- Al (bulk): vacancy formation energy (lab-measured) 0.69 eV